Reported measurements

Experiments find that La2O3 (298 K) has a standard entropy of 30.6 cal/(mol K).
Experiment gives Fe (298 K) a standard entropy of 6.49 cal/(mol K).
Experiment gives InN (wurtzite, 298.15 K) a standard entropy of 10.4 cal/(mol K).
Experiments find that CaSO4(H2O)0.5 (β (micro), 298 K) has a standard entropy of 32.1 cal/(mol K).
Experiments find that KO2 (tetragonal, 298 K) has a standard entropy of 29.3 cal/(mol K).
Experiments find that Fe3Si (298 K) has a standard entropy of 24.8 cal/(mol K).
Experiments find that KAlSi3O8 (high sanidine, 298 K) has a standard entropy of 56.9 cal/(mol K).
Experiment gives Au2P3 (298 K) a standard entropy of 36 cal/(mol K).
Experiment gives Al (third-law, heat capacities fitted to a universal curve, 298 K) a standard entropy of 6.86 cal/(mol K).
Experiments find that OsO2 (298 K) has a standard entropy of 12.4 cal/(mol K).
Experiment gives SiO2 (alpha-quartz, 298 K) a standard entropy of 10 cal/(mol K).
Experiment gives Pb(IO3)2 (298 K) a standard entropy of 74.8 cal/(mol K).